Laboratory data

Fe (polycrystal, Armco iron, 273 K) was studied experimentally, and its thermal conductivity equals 75.3 W/(m K). Al (99.75% pure, 573 K) was studied experimentally, and its thermal conductivity equals 222.13 W/(m K). As measured, RbTiOAsO4 (300 K) is found to have a thermal conductivity of 1.6 W/(m K). ThO2 (ceramic, corrected to zero porosity, 373 K) was studied experimentally, and its thermal conductivity equals 10.26 W/(m K). As measured, UN (298 K) is found to have a thermal conductivity of 13 W/(m K). SiC (ceramic, pressureless sintered, 293 K) was studied experimentally, and its thermal conductivity equals 110 W/(m K). Pu0.9665Ga0.0335 (Fm-3m, δ, fcc, from measured diffusivity and literature specific heat, 673 K) was studied experimentally, and its thermal conductivity equals 16.8 W/(m K). SiO2 (hexagonal, along c, 298 K) was studied experimentally, and its thermal conductivity equals 13 W/(m K).